Experimental results

composition	bulk modulus (measured) [GPa]
Sn (white)	55
MgAl2O4 (Fd-3m, spinel)	198
Al (isothermal, 298 K)	75
SiO2 (P42/mnm, stishovite, isothermal, K' fixed at 6, alternate fit)	287
Li (Im-3m, bcc, adiabatic, 195 K)	12
InAs (F-43m, zincblende)	60
C (Fd-3m, diamond, natural isotopic composition (13C fraction 0.01105))	444.8
Mg2SiO4 (forsterite (olivine), adiabatic, 298 K)	129.5
ReB2	334
Fe (paramagnetic-state modulus)	135
Pm (298 K)	38
Cu (300 K)	133.2
NiO (Fm-3m, halite)	199
RbF (Fm-3m, NaCl structure, adiabatic, 298 K)	26.2
MnO (polycrystal, cubic, polycrystal average from single-crystal data, 293 K)	154
NaF (Fm-3m, NaCl type, mean cation polyhedral modulus, equals crystal's by symmetry)	45
Cu (isentropic, ambient conditions)	142
LiB	48
PbTe (Fm-3m, NaCl-type, isothermal, K' fixed at 4, 296 K)	45.6
NaClO3 (isothermal)	24.6
UO2	212.7
CaO (Fm-3m, rock salt, isothermal, 298 K)	114.75
Cd (Reuss value from measured single-crystal elastic constants, 298 K)	50.2
Fe (α)	171.2